Experimental results

- (ZrO2)0.97(Y2O3)0.03 (ceramic, approximate value, for O): activation energy of ionic conduction (measured) 0.8 eV
- (ZrO2)0.91(Sc2O3)0.09 (for O, 673 to 773 K): activation energy of ionic conduction (measured) 1.3 eV
- BaF2 (from sigma T fit, 573 to 893 K): activation energy of ionic conduction (measured) 1.49 eV
- PbI2 (443 to 483 K): activation energy of ionic conduction (measured) 0.71 eV
- LiIO3 (α (hexagonal), at 100 Hz, below the 243 K superionic transition, for Li, along c): activation energy of ionic conduction (measured) 0.29 eV
- LaOAgS (for Ag, 298 to 523 K): activation energy of ionic conduction (measured) 0.2 eV
- ZrO2 (ceramic, below the break at 750 C, in air, for O, 873 to 1023 K): activation energy of ionic conduction (measured) 0.72 eV
- SrBi2Ta1.8W0.2O9 (ceramic, intrinsic region, for O, 573 to 973 K): activation energy of ionic conduction (measured) 1.86 eV